Laboratory data

composition & method & density [g/cm³] \\
\hline
LiMnPO4 (lithiophilite) & experiment & 3.5 \\
BaSiF6 (294 K) & experiment & 4.28 \\